Laboratory data

compound	formation enthalpy (experimental) [kJ/mol]
CaI2 (298 K)	-535.9
TiO (298 K)	-519.7
BaO (298 K)	-582
(Hg(CN)2)2MgBr2(H2O)8 (298 K)	-2500.4
GaTe (298 K)	-78.8
Na2Np2O7 (298.15 K)	-2894
TlBr3 (298 K)	-247
Nb2C (β, 298.15 K)	-195
Mn5N2 (nonstoichiometric compound, 298 K)	-231
YSi (298 K)	-135
BaCO3 (298 K)	-1220
NaHSO4 (triclinic, 293 K)	-1126
BaH2 (298 K)	-189.9
SbBr3 (298 K)	-251
KSCN (298 K)	-200.2
SiC (beta cubic, 298 K)	-73.22